Experimental results

| composition | Schottky barrier for electrons [eV], experimental |
|---|---|
| SiC (film, (0001) face, 3.3e+17 carriers per cm³, 6H, n-type epilayer, Si-face, as-deposited Ti/TiN/Pt contact, with Ti) | 0.84 |